Laboratory data

| formula | electron mobility [m²/(V s)], experimental |
|---|---|
| GaAs (LEC, lightly Cr-doped, 300 K) | 0.41 |
| Si (Fd-3m, diamond, pure, 77 K) | 2.1 |